{"formula": "Cu2CdSnTe4 (tetragonal)", "source": "lab-measured", "unit cell": "a = 6.198 Å, c = 12.256 Å"}
{"formula": "TiSi (orthorhombic)", "source": "lab-measured", "unit cell": "a = 3.61 Å, b = 4.96 Å"}
{"formula": "NH4H2AsO4 (298 K)", "source": "lab-measured", "unit cell": "c = 7.729 Å"}
{"formula": "PbLa3Nb6Cl15O6 (powder, cubic)", "source": "lab-measured", "unit cell": "a = 14.229 Å"}
{"formula": "ThC0.95 (Fm-3m, NaCl type)", "source": "lab-measured", "unit cell": "a = 5.335 Å"}
{"formula": "RbBiSiS4 (monoclinic, 153 K)", "source": "lab-measured", "unit cell": "a = 6.471 Å, b = 6.8 Å, c = 17.906 Å"}
{"formula": "Sr4CaCo4O12 (P-3c1)", "source": "lab-measured", "unit cell": "a = 9.42 Å, c = 19.986 Å"}
{"formula": "KCa2Nb3O10 (powder, layered perovskite, orthorhombic)", "source": "lab-measured", "unit cell": "a = 3.855 Å, b = 3.874 Å, c = 29.444 Å"}
{"formula": "CuMg2", "source": "lab-measured", "unit cell": "a = 5.27 Å, b = 9.05 Å, c = 18.21 Å"}
{"formula": "WBe12 (I4/mmm, ThMn12 type)", "source": "lab-measured", "unit cell": "c = 4.216 Å"}
{"formula": "UFeC2 (tetragonal)", "source": "lab-measured", "unit cell": "a = 4.965 Å, c = 7.45 Å"}
{"formula": "Ca5Mg4(VO4)6 (Ia-3d, powder, garnet, doped with 0.5% Ta on V site)", "source": "lab-measured", "unit cell": "a = 12.423 Å"}
{"formula": "Nd3Co3Ga (W3CoB3 type)", "source": "lab-measured", "unit cell": "a = 4.208 Å, b = 10.24 Å, c = 13.24 Å"}
{"formula": "TbH3 (hexagonal)", "source": "lab-measured", "unit cell": "a = 3.7 Å, c = 6.658 Å"}
{"formula": "ZrC (Fm-3m, B1 (NaCl), 298 K)", "source": "lab-measured", "unit cell": "a = 4.703 Å"}
{"formula": "TbCo2Ge2 (I4/mmm, powder, ThCr2Si2 type)", "source": "lab-measured", "unit cell": "a = 3.984 Å, c = 10.059 Å"}